NaInSnS4 (Eg = 2.4 eV) is a semiconductor. The conduction band of Cs2ZnSn3Se8 lies around 2.12 eV above its valence band.